Values from experiment

Mg1.4Fe1.2Sn0.4O4 (Fd-3m, spinel) was studied experimentally, and its unit cell equals a = 8.503 Å.
AuCu3 (cP4) was studied experimentally, and its unit cell equals a = 3.75 Å.
As measured, BiTaW2O10 (P-62m) is found to have a unit cell of a = 7.42 Å, c = 3.881 Å.
As measured, (ZrO2)0.97(Y2O3)0.03 (powder, tetragonal, annealed at 1400 °C) is found to have a unit cell of a = 3.607 Å, c = 5.174 Å.
Cr3V3RhCo (γ, untempered) was studied experimentally, and its unit cell equals a = 2.94 Å.
MgSeO4(H2O)6 was studied experimentally, and its unit cell equals a = 10.21 Å, b = 7.35 Å, c = 24.8 Å.
TlPb4Sb7As2S18 (boscardinite) was studied experimentally, and its unit cell equals b = 8.66 Å.
CrN (Fm-3m, film, B1-NaCl, polycrystalline film under compressive residual stress) was studied experimentally, and its unit cell equals a = 4.18 Å.
Co21In2B6 (Fm-3m, Cr23C6 type (tau)) was studied experimentally, and its unit cell equals a = 10.58 Å.
As measured, Ni35Nb45V20 (P63/mmc, μII, Cs6K7 type, rapidly quenched, with stacking faults) is found to have a unit cell of a = 4.936 Å, c = 17.9 Å.
As measured, CaTi0.87Al0.09Fe0.02SiO5 (titanite, natural, annealed at 1000 C; composition analysed before annealing, 298 K) is found to have a unit cell of a = 7.054 Å, b = 8.706 Å, c = 6.551 Å.
As measured, ReSi1.8 (I4/mmm, tetragonal C11b) is found to have a unit cell of a = 3.132 Å, c = 7.681 Å.
UMnAl (P63/mmc, MgZn2 type) was studied experimentally, and its unit cell equals a = 5.25 Å, c = 8.408 Å.
Mn0.26Cr0.74I2 (CrI2(I) type, monoclinic) was studied experimentally, and its unit cell equals a = 7.441 Å, b = 3.978 Å, c = 7.448 Å.
As measured, TlMo6O17 (P-3m1) is found to have a unit cell of c = 14 Å.
Np (α (A24)) was studied experimentally, and its unit cell equals a = 4.723 Å, b = 4.887 Å.
As measured, FeCO3 (R-3c, G0_1 type) is found to have a unit cell of a = 4.68 Å, c = 15.36 Å.
As measured, CoO (monoclinic) is found to have a unit cell of a = 5.183 Å, b = 3.015 Å, c = 3.017 Å.
As measured, LiNi0.3133Mn0.3133Co0.3133Zn0.06O2 (powder, layered rock-salt, rhombohedral) is found to have a unit cell of a = 2.864 Å, c = 14.243 Å.
FeSO4(H2O) (szomolnokite) was studied experimentally, and its unit cell equals c = 7.837 Å.
KB5O8 (α) was studied experimentally, and its unit cell equals c = 21.54 Å.
As measured, Bi6Fe2Ti3O18 (orthorhombic) is found to have a unit cell of a = 5.49 Å, b = 5.5 Å.
SiC (75R) was studied experimentally, and its unit cell equals a = 3.079 Å, c = 188.878 Å.
As measured, K2CsSb (Fm-3m, DO3 type, cubic) is found to have a unit cell of a = 8.61 Å.
Ba(N3)2(H2O) was studied experimentally, and its unit cell equals a = 7.29 Å, b = 10.84 Å, c = 6.96 Å.
(XeF5)2PdF6 was studied experimentally, and its unit cell equals a = 9.346 Å, b = 12.786 Å, c = 9.397 Å.
As measured, Cu8SiS6 (P4232, γ, 293 K) is found to have a unit cell of a = 9.76 Å.
MnY2S4 (MnY2S4 type) was studied experimentally, and its unit cell equals b = 12.75 Å.
As measured, MnFe2O4 (Fd-3m, film, spinel, conventional pulsed laser deposition, inversion 20%) is found to have a unit cell of a = 8.506 Å.
As measured, MnCl2(H2O)4 (α, P21/n setting, 298 K) is found to have a unit cell of c = 6.186 Å.
As measured, K7Na3Ca5(Si7AlO19)2F4Cl2 (delhayelite) is found to have a unit cell of a = 24.86 Å, b = 7.07 Å, c = 6.53 Å.
PbO2 (tetragonal) was studied experimentally, and its unit cell equals a = 4.941 Å, c = 3.374 Å.